Values from experiment

[lab-measured] Al2O3 (R-3c, corundum, ruby, lightly Cr-doped, in the basal plane): refractive index = 1.8
[lab-measured] Al(OH)3 (P-1, at 589 nm, nordstrandite, least principal value): refractive index = 1.6
[lab-measured] Ca2Al2O5(H2O)4 (at 589 nm, along c): refractive index = 1.6
[lab-measured] AlO(OH) (at 589 nm, diaspore, birefringent, single value): refractive index = 1.7
[lab-measured] Ni3(AsO4)2(H2O)8 (at 589 nm, middle principal value): refractive index = 1.7
[lab-measured] LiKSO4 (at 486.1 nm, hexagonal, in the basal plane): refractive index = 1.5
[lab-measured] ZnTe (at 1000 nm, cubic): refractive index = 2.8
[lab-measured] SiO2 (at 1e+06 nm, quartz, millimetre-wave, fitted over 210-370 GHz, Z-cut, in the basal plane): refractive index = 2.1
[lab-measured] InN (P63mc, wurtzite): refractive index = 2.8
[lab-measured] GaAs (at 5000 nm, cubic (-43m)): refractive index = 3.3
[lab-measured] NaMg3Al6(BO3)3Si6O18(OH)4 (R3m, at 589 nm, dravite, in the basal plane): refractive index = 1.6
[lab-measured] NH4V(SO4)2(H2O)12 (alum, cubic, green light): refractive index = 1.5
[lab-measured] Na6Be6Si14O37 (at 589 nm, middle principal value): refractive index = 1.5
[lab-measured] Al2O3 (at 589 nm, corundum, least principal value): refractive index = 1.8
[lab-measured] (NH4)2Fe(SO4)2(H2O)6 (at 589 nm, least principal value): refractive index = 1.5
[lab-measured] K2SO4 (at 589 nm, arcanite, single value listed for a biaxial crystal): refractive index = 1.5